Laboratory data

## Fe (973 K)
Measured results
thermal conductivity: 34 W/(m K)